Take the forbidden gap of InGaZnO4 to be 3.5 eV. The forbidden gap in GaAs0.5Sb0.5 amounts to around 0.81 eV.